Task: give the experimental result for C (atomization enthalpy at 298 K, 298 K).
Answer: cohesive energy 717 kJ/mol

Task: give the experimental result for Al (standard enthalpy of atomisation at 298.15 K, 298 K).
Answer: cohesive energy 330 kJ/mol

Task: give the experimental result for Cr (Im-3m, bcc).
Answer: cohesive energy 396 kJ/mol

Task: give the experimental result for CuCl.
Answer: cohesive energy 596 kJ/mol

Q: What cohesive energy has been measured for Hf (standard enthalpy of atomisation at 298.15 K, 298 K)?
A: 619 kJ/mol.

Task: give the experimental result for U (sublimation enthalpy to monatomic gas at 298 K, 298 K).
Answer: cohesive energy 536 kJ/mol

Q: What cohesive energy has been measured for Pd (Fm-3m, fcc, enthalpy of formation of monatomic gas)?
A: 377 kJ/mol.

Q: What cohesive energy has been measured for Cu (enthalpy of atomization at room temperature, 298 K)?
A: 338 kJ/mol.

Q: What cohesive energy has been measured for V (standard enthalpy of atomization, not 0 K)?
A: 514 kJ/mol.

Task: give the experimental result for MoO3 (orthorhombic, atomization energy at 0 K, 0 K).
Answer: cohesive energy 2140 kJ/mol

Task: give the experimental result for S (atomization enthalpy of standard state, 298 K).
Answer: cohesive energy 277 kJ/mol

Q: What cohesive energy has been measured for Sr (atomisation enthalpy at 25 C, 298 K)?
A: 164 kJ/mol.

Task: give the experimental result for Mn.
Answer: cohesive energy 279 kJ/mol

Task: give the experimental result for Sn (standard enthalpy of atomisation, 298 K).
Answer: cohesive energy 302 kJ/mol

Q: What cohesive energy has been measured for In (tetragonal, atomisation enthalpy at 298 K, 298 K)?
A: 238 kJ/mol.

Q: What cohesive energy has been measured for Mo (Im-3m, bcc, enthalpy of atomisation)?
A: 658 kJ/mol.